Laboratory data

When CdSb (film, 5e+15 carriers per cm³, undoped p-type, melt-grown foil) is measured, the Seebeck coefficient is 800 μV/K.

When TaS2 (P-3m1, 1e+22 carriers per cm³, 1T, n-type, along a) is measured, the Seebeck coefficient is -9.5 μV/K.

When MoTe2 (P63/mmc, 2.6e+17 carriers per cm³, 2H, n-type, slightly Te-deficient, MoTe2-x with x 0.01 to 0.1, in the basal plane) is measured, the Seebeck coefficient is -422 μV/K.

When TaN (298 K) is measured, the Seebeck coefficient is -1.6 μV/K.

Researchers measured Pt (absolute, 800 K) and found that its Seebeck coefficient is -14 μV/K.

When Pb0.98Na0.02Te (polycrystal, 1.6e+20 carriers per cm³, p-type, nominal composition, spark plasma sintered, 300 K) is measured, the Seebeck coefficient is 62 μV/K.

Researchers measured Bi2Se1.5Te1.5 (polycrystal, 2.1e+19 carriers per cm³, n-type, carrier density at 300 K, 473 K) and found that its Seebeck coefficient is -180 μV/K.

Researchers measured Y (polycrystal, 90 K) and found that its Seebeck coefficient is -5 μV/K.